Researchers measured CaO (900 K) and found that its elastic constant C44 is 75.72 GPa. Researchers measured Ta0.978W0.022 (Im-3m, bcc, 300 K) and found that its elastic constant C44 is 83.1 GPa. Researchers measured YbAgGe (P-62m, zero magnetic field, 4.2 K) and found that its elastic constant C44 is 34.4 GPa. When Ge (Fd-3m, diamond, 298 K) is measured, the elastic constant C44 is 68.3 GPa.